Laboratory data

formula, source, unit cell
"La0.5Ba0.5TiO3 (powder, orthorhombic perovskite, Ibmm)", experimental, "a = 5.578 Å, b = 5.629 Å, c = 7.92 Å"
Pr(P3O9)(H2O)3 (P-6), experimental, "a = 6.768 Å, c = 6.05 Å"
HoBa2Cu3O7 (average of several reports), experimental, "a = 3.84 Å, b = 3.87 Å, c = 11.62 Å"
"NaAlSi3O8 (high albite, natural albite heated at 1065 C)", experimental, "a = 8.149 Å, b = 12.88 Å, c = 7.106 Å"
"LaFe6Al7 (Fm-3c, NaZn13 type)", experimental, a = 11.97 Å
PbNpF6 (LaF3 type), experimental, "a = 7.212 Å, c = 7.36 Å"
CsMnCrF6 (cubic), experimental, a = 10.478 Å
KFeP2O7 (NaFeP2O7 (I) type), experimental, "a = 7.352 Å, b = 9.988 Å, c = 8.187 Å"
"Zn(OH)2 (ε, orthorhombic)", experimental, "a = 8.53 Å, b = 5.16 Å, c = 4.92 Å"
"NaLu9(SiO4)6O2 (P63/m, powder, apatite)", experimental, "a = 9.29 Å, c = 6.635 Å"
"NaBaBi2(PO4)3 (I-43d, powder, eulytite)", experimental, a = 10.26 Å
"Zr (P63/mmc, hcp, 300.3 K)", experimental, c = 5.149 Å
CaGa2 (AlB2 type), experimental, "a = 4.31 Å, c = 4.31 Å"
"K0.47Na0.47Li0.06NbO3 (ceramic, orthorhombic, coexisting with tetragonal phase, 298 K)", experimental, "a = 3.95 Å, b = 5.631 Å, c = 5.682 Å"
Pr2W2O9, experimental, "a = 7.7 Å, b = 9.84 Å, c = 9.27 Å"
"Fe(NH3)6Br2 (Fm-3m, K2PtCl6 type)", experimental, a = 10.47 Å
"LiBH4 (P63mc, powder, 400 K)", experimental, "a = 4.267 Å, c = 6.922 Å"
Hg0.8V0.2Ba2CuO4.3, experimental, "a = 3.886 Å, c = 9.338 Å"
NaFePO4F (orthorhombic), experimental, c = 11.36 Å
CuMg0.5Mn1.5O4 (spinel), experimental, a = 8.31 Å
SrFe12O19, experimental, "a = 5.87 Å, c = 23.08 Å"
"USn3 (Pm-3m, AuCu3 type)", experimental, a = 4.63 Å
Ni3N (hexagonal), experimental, "a = 4.616 Å, c = 4.298 Å"
"Y2.4Tm0.6Ga5O12 (Ia-3d, garnet)", experimental, a = 12.264 Å